formula & method & melting point [°C] \\
\hline
Pb5SeO7 (congruent) & experiment & 812 \\